Values from experiment

Si3N4 (amorphous, film) was studied experimentally, and its linear thermal expansion coefficient equals 3.6 10⁻⁶/K.
TiB2 (along c, 300 to 1000 K) was studied experimentally, and its linear thermal expansion coefficient equals 8.65 10⁻⁶/K.
As measured, Pb5Ge3O11 (along c, 323 to 447 K) is found to have a linear thermal expansion coefficient of 6.6 10⁻⁶/K.
La0.95Sr0.05Cr0.85Mg0.1V0.05O3 (ceramic) was studied experimentally, and its linear thermal expansion coefficient equals 9.22 10⁻⁶/K.
As measured, ZnS is found to have a linear thermal expansion coefficient of 7.2 10⁻⁶/K.
Ge (Fd-3m, diamond, mean value, 99.9% purity, 293 to 503 K) was studied experimentally, and its linear thermal expansion coefficient equals 6 10⁻⁶/K.
Gd (along c, 500 K) was studied experimentally, and its linear thermal expansion coefficient equals 11.5 10⁻⁶/K.
Bi (250 K) was studied experimentally, and its linear thermal expansion coefficient equals 13.1 10⁻⁶/K.
As measured, SiO2 (quartz, along c, 75 K) is found to have a linear thermal expansion coefficient of 2.25 10⁻⁶/K.
As measured, HfB2 (ceramic, 298 to 773 K) is found to have a linear thermal expansion coefficient of 6.5 10⁻⁶/K.
NbC (face-centred cubic, 293 to 1273 K) was studied experimentally, and its linear thermal expansion coefficient equals 6.5 10⁻⁶/K.
As measured, Cd (298 K) is found to have a linear thermal expansion coefficient of 30.8 10⁻⁶/K.